compound, source, Knoop hardness [kgf/mm²]
BN (cubic), experimental, 4050